Laboratory data

## Pb(Mg0.2233Nb0.4467Ti0.33)O3 ([001]-poled, multidomain, macroscopic 4mm, 298 K)
Experimental results
piezoelectric coefficient e33: 20 C/m²

## GaN (P63mc, wurtzite)
Experimental results
piezoelectric coefficient e33: 1.1 C/m²

## CdS (P63mc, wurtzite)
Experimental results
piezoelectric coefficient e33: 0.41 C/m²

## PbNb2O6 (ceramic, 373 K)
Experimental results
piezoelectric coefficient e33: 3.3 C/m²